Experimental results

- Ni (Fm-3m, fcc, diffusion activation energy minus positron vacancy formation energy): vacancy migration energy (experimental) 1.3 eV
- LiFePO4 (for Li, along a): vacancy migration energy (experimental) 0.74 eV
- Fe0.5Ni0.5 (from ordering kinetics; same value reported for 50-94% Ni): vacancy migration energy (experimental) 1.1 eV
- LiF (for Li): vacancy migration energy (experimental) 0.7 eV